Measured properties

By experiment, one obtains for Pt (atomization enthalpy of standard state, 298 K) a cohesive energy of 565.7 kJ/mol.

Measurements on HfC (Fm-3m, B1) yield a cohesive energy of 1510 kJ/mol.